{"formula": "Os (solidified from the melt)", "source": "measured", "density [g/cm³]": 22.5}
{"formula": "CaO (Fm-3m, halite)", "source": "measured", "density [g/cm³]": 3.35}